Measured properties

Sr (fcc) was studied experimentally, and its Poisson's ratio equals 0.304.
As measured, La (Fm-3m, polycrystal, fcc, derived from measured elastic moduli) is found to have a Poisson's ratio of 0.28.
Cu (from Voigt-averaged single-crystal elastic constants) was studied experimentally, and its Poisson's ratio equals 0.324.
Al (polycrystal, Hill average of single-crystal elastic constants, 373.2 K) was studied experimentally, and its Poisson's ratio equals 0.358.